The band-gap energy is 0.45 eV for cadmium monoantimonide, 2.43 eV for cadmium selenogallate (CdGa₂Se₄), 1.55 eV for cadmium silicon diarsenide, 2.6 eV for SrCdGeS₄, 0.26 eV for cadmium tin arsenide (CdSnAs₂) and 1.8 eV for cadmium germanium phosphide (CdGeP₂).